Values from experiment

| compound | size of the valence band offset [eV], lab-measured |
|---|---|
| CdS (film, electrodeposited SnS on chemical bath CdS, with SnS, SnS's edge is higher) | 1.34 |